Laboratory data

composition	magnetic order (experimental)
GdCr6Al6 (I4/mmm, ThMn12 type)	ferromagnetic